Values from experiment

compound	unit cell (measured)
Na2Pd3O4 (orthorhombic)	c = 13.188 Å